Measurements on Ho3Fe5O12 (garnet, octahedral a site, for Fe, 77 K) yield a hyperfine field of 55 T.

By experiment, one obtains for LaCo12B6 (high-field line, Co in domains, for Co, 4.2 K) a hyperfine field of 7.3 T.

Measurements on ZnFe2O4 (Fd-3m, spinel, B site, extrapolated to 0 K, for Fe, 0 K) yield a hyperfine field of 52 T.

By experiment, one obtains for Y3Fe5O12 (Ia-3d, garnet, octahedral a site, 0.50 T applied field, for Fe, along [100], 298 K) a hyperfine field of 47 T.

Measurements on Ho (for Ho, 4.2 K) yield a hyperfine field of 737 T.

By experiment, one obtains for Lu2Fe14B (16k1 site, for Fe, 298 K) a hyperfine field of 26 T.

Measurements on EuS (for Eu, 4.2 K) yield a hyperfine field of 31 T.

By experiment, one obtains for Fe2O3 (hematite, natural hematite in red chert, approximate, for Fe, 298 K) a hyperfine field of 51 T.

Measurements on Fe2.91Sn0.09O4 (powder, spinel, octahedral B1 site, 55 nm particles, for Fe, 78 K) yield a hyperfine field of 48 T.

By experiment, one obtains for MnFe2O4 (polycrystal, single unresolved sextet, for Fe, 77 K) a hyperfine field of 51 T.

Measurements on Nd2Fe11.96Si2.04B (8j1 site, for Fe, 85 K) yield a hyperfine field of 21 T.

By experiment, one obtains for Fe (Im-3m, α, dilute 111Cd probe on substitutional Fe site, negative sign, for Cd, 298 K) a hyperfine field of 38 T.

By experiment, one obtains for FeF2 (Fe2+ site, for Fe) a hyperfine field of 34 T.

By experiment, one obtains for FeOOH (Pnma, goethite (α), for Fe, 300 K) a hyperfine field of 38 T.

By experiment, one obtains for FeN0.27 (film, ε, Fe site with 2 N neighbours; average composition, for Fe, 298 K) a hyperfine field of 20 T.

Measurements on MgFe2O4 (powder, spinel, tetrahedral A site, average of distribution, fine-grained sol-gel powder, for Fe, 10 K) yield a hyperfine field of 51 T.